- ZrO2 (average boundary, 2123 K): grain-boundary energy (experimental) 0.265 J/m²
- Al (polycrystal, nonspecial (random) boundaries, 623 K): grain-boundary energy (experimental) 0.405 J/m²
- Ni (directly observed, 1523 to 1723 K): grain-boundary energy (experimental) 0.69 J/m²
- Ni (twin boundary): grain-boundary energy (experimental) 0.043 J/m²
- Ag (Fm-3m, fcc, general high-angle boundary): grain-boundary energy (experimental) 0.337 J/m²
- Pt (twin boundary): grain-boundary energy (experimental) 0.161 J/m²
- Au (high-angle boundary, 1273 K): grain-boundary energy (experimental) 0.378 J/m²
- Al (random high-angle boundary, 723 K): grain-boundary energy (experimental) 0.324 J/m²
- Co (polycrystal, average high-angle boundaries, 1627 K): grain-boundary energy (experimental) 0.65 J/m²
- Au (twin boundary): grain-boundary energy (experimental) 0.015 J/m²
- Cu (coherent {111} twin boundary, high purity, in H2, 1273 K): grain-boundary energy (experimental) 0.0122 J/m²
- Fe (γ, high-angle): grain-boundary energy (experimental) 0.85 J/m²
- Fe (high-angle boundary): grain-boundary energy (experimental) 0.78 J/m²
- Ag (polycrystal, nonspecial (random) boundaries, 1173 K): grain-boundary energy (experimental) 0.4 J/m²
- Sn: grain-boundary energy (experimental) 0.16 J/m²
- Cu (high-angle): grain-boundary energy (experimental) 0.6 J/m²
- Pt (general grain boundary, generally at elevated temperature): grain-boundary energy (experimental) 1 J/m²
- Au (general grain boundary, 1273 K): grain-boundary energy (experimental) 0.378 J/m²
- Cu (incoherent twin boundary): grain-boundary energy (experimental) 0.498 J/m²
- Cr (polycrystal, average high-angle boundaries, 1673 K): grain-boundary energy (experimental) 0.92 J/m²
- Cu (high-angle simple tilt boundary, about 45 deg, approximate, 1338 K): grain-boundary energy (experimental) 0.6 J/m²
- Cr0.87Re0.13 (polycrystal, average high-angle boundary, free energy, 2073 K): grain-boundary energy (experimental) 0.75 J/m²
- Fe (general grain boundary): grain-boundary energy (experimental) 0.78 J/m²
- Au (general grain boundary): grain-boundary energy (experimental) 0.38 J/m²